Laboratory data

Fe0.6Al0.4 (disordered bcc, average over Fe environments, for Fe, 298 K) | measured | hyperfine field 19 T
BaFe11MnO19 (hexaferrite, 2a site, for Fe, 80 K) | measured | hyperfine field 51.8 T
Cu0.5Co0.5Fe1.99La0.01O4 (Fd-3m, powder, spinel, B site, for Fe, 298 K) | measured | hyperfine field 51.32 T
FeOOH (Pnma, goethite, for Fe, 295 K) | measured | hyperfine field 38.2 T
SrFe12O19 (M-type hexaferrite, 2a octahedral site, for Fe, 298 K) | measured | hyperfine field 50.6 T
K2IrBr6 (for Ir, 4.2 K) | measured | hyperfine field 39.8 T
Gd2Fe14C (16k1 site, for Fe, 4.2 K) | measured | hyperfine field 32.4 T
Li0.35Zn0.2Ni0.1Fe2.35O4 (Fd-3m, spinel, octahedral B site, for Fe) | measured | hyperfine field 40.8 T
Fe0.746Mn0.254 (polycrystal, γ, antiferromagnetic phase, unresolved splitting, for Fe, 298 K) | measured | hyperfine field 2.9 T
Fe2.1Mn0.9Al (fct disordered, average of field distribution; sample also contains L21 phase, for Fe, 80 K) | measured | hyperfine field 18.1 T
GdCo4B (6i site, second of two lines, for Co, 4.2 K) | measured | hyperfine field 5.4 T
Fe2O3 (α, second of two fitted components, for Fe, 298 K) | measured | hyperfine field 51.5 T
Gd20Y30Ag50 (amorphous, approximate value, for Gd, 4.2 K) | measured | hyperfine field 10 T
Fe5Si3 (η, hexagonal, high-field Fe site, extrapolated to 0 K, for Fe, 0 K) | measured | hyperfine field 23.5 T
HgCr2Se4 (A site, 199mHg probe, for Hg, 77 K) | measured | hyperfine field 31.6 T
YCo11.8Fe0.2B6 (18g site, for Fe, 4.2 K) | measured | hyperfine field 3.6 T
ScFe2 (P63/mmc, C14, for Fe) | measured | hyperfine field 24 T
EuFe2(As0.81P0.19)2 (mean field at Fe site, above Eu ordering, partial magnetic volume fraction, for Fe, 40 K) | measured | hyperfine field 0.5 T
Fe2O3 (R-3c, hematite, for Fe, 4.2 K) | measured | hyperfine field 54.56 T
Gd2Co14B (B site, transferred field at maximum signal intensity (domain walls), for B) | measured | hyperfine field 1.49 T
Fe2O3 (R-3c, powder, hematite, for Fe, 297 K) | measured | hyperfine field 50.7 T
Zn0.075Fe2.925O4 (powder, spinel, octahedral B site, average of field distribution, fine co-precipitated powder, for Fe, 298 K) | measured | hyperfine field 41.4 T
Ba2Co2Fe12O22 (Y-type hexaferrite, average over sites, for Fe, 78 K) | measured | hyperfine field 50.8 T
FeNi (P4/mmm, tetrataenite, ordered taenite, New Halfa meteorite, for Fe, 298 K) | measured | hyperfine field 28.6 T
Fe0.5Co0.5 (Im-3m, disordered bcc (A2), disordered alloy, for Fe, 298 K) | measured | hyperfine field 34.8 T
Ho2Ti2O7 (powder, from nuclear level splitting, zero applied field, for Ho) | measured | hyperfine field 702 T
Fe (Im-3m, powder, bcc, in milled PbS + Fe mixture, for Fe) | measured | hyperfine field 32.84 T
Ni (at dilute Ta impurity nucleus in Ni host, from 181W/Ni source, for Ta, 298 K) | measured | hyperfine field 9 T
Fe5Si3 (site c, component in multiphase sample, possibly amorphous, for Fe) | measured | hyperfine field 17.6 T
KFeF3 (for Fe, 4.2 K) | measured | hyperfine field 17.8 T
Fe2O3 (powder, ε, octahedral site Fe3, for Fe, 298 K) | measured | hyperfine field 39.5 T
Y0.9995Gd0.0005Ba2(Cu0.99Fe0.01)3O6.02 (powder, species C, Fe3+ at Cu(2) site, first of two split components, for Fe, 4.2 K) | measured | hyperfine field 49.7 T